According to lab measurements, ZrSiO4 (I41/amd, zircon, 298 K) has a heat capacity of 98.8 J/(mol K).
In the laboratory, Nb2C (298.15 K) shows a heat capacity of 63.51 J/(mol K).